{"formula": "YBa2Cu2.97Fe0.03O6.2 (k=[1/2,1/2,1/2])", "source": "measured", "Néel temperature [K]": 410}
{"formula": "ErAl", "source": "measured", "Néel temperature [K]": 13}
{"formula": "TbMo6S8 (nominal Tb content 1.0 to 1.2)", "source": "measured", "Néel temperature [K]": 1}
{"formula": "CePdSi2 (Cmcm, CeNiSi2 type, upper of two transitions)", "source": "measured", "Néel temperature [K]": 7}
{"formula": "CeCuGa3 (I4mm, polycrystal, BaNiSn3 type)", "source": "measured", "Néel temperature [K]": 2.3}
{"formula": "Mn3Zn0.96N (polycrystal, antiperovskite, first-order transition)", "source": "measured", "Néel temperature [K]": 185}
{"formula": "CeIn3 (cubic)", "source": "measured", "Néel temperature [K]": 10}
{"formula": "Gd2B5 (monoclinic, less accurate, traces of Gd metal in sample)", "source": "measured", "Néel temperature [K]": 50}
{"formula": "Pr0.8Gd0.2B4 (ferromagnetic to antiferromagnetic transition on cooling)", "source": "measured", "Néel temperature [K]": 11}
{"formula": "Tb (P63/mmc, hcp, to helical state)", "source": "measured", "Néel temperature [K]": 230}
{"formula": "MnF2 (P42/mnm, rutile)", "source": "measured", "Néel temperature [K]": 67}
{"formula": "MnGeO3", "source": "measured", "Néel temperature [K]": 10}
{"formula": "Ir0.2Mn0.8 (fct)", "source": "measured", "Néel temperature [K]": 690}
{"formula": "YVO3 (distorted perovskite, V sublattice)", "source": "measured", "Néel temperature [K]": 114}
{"formula": "Eu (Im-3m, bcc)", "source": "measured", "Néel temperature [K]": 90}
{"formula": "EuTe (film, ~40 nm epitaxial film on Si(100))", "source": "measured", "Néel temperature [K]": 10}